[lab-measured] Ca(UO2)2V2O8(H2O)4 (at 589 nm, tyuyamunite, middle principal value): refractive index = 1.9
[lab-measured] Fe1.2Mg0.8SiO4 (at 589 nm, least principal value): refractive index = 1.7
[lab-measured] Sb2S3 (film, IR): refractive index = 2.5
[lab-measured] CoCO3 (at 589 nm, along c, 298 K): refractive index = 1.6
[lab-measured] Mg3Si2O5(OH)4 (at 589 nm, antigorite, least principal value): refractive index = 1.5
[lab-measured] TlBr0.457I0.543 (at 643.8 nm, 268 K): refractive index = 2.6
[lab-measured] SbI3 (at 589 nm, in the basal plane): refractive index = 2.8
[lab-measured] Mo (at 4592 nm): refractive index = 2.9
[lab-measured] AgCl (infrared window material): refractive index = 1.9
[lab-measured] K0.9Ba0.1Al1.1Si2.9O8 (at 589 nm, hyalophane, natural mineral, Cn10, least principal value): refractive index = 1.5
[lab-measured] KI (at 4130 nm, 293 K): refractive index = 1.6
[lab-measured] SiO2 (P41212, at 589 nm, keatite, mean index): refractive index = 1.5
[lab-measured] SrCO3 (greatest principal value): refractive index = 1.7
[lab-measured] GaAs (at 37100 nm, at reststrahlen extinction peak, approximate): refractive index = 6.6
[lab-measured] BaF2 (film, near-infrared): refractive index = 1.4
[lab-measured] InAs (at 620 nm, cubic): refractive index = 4.1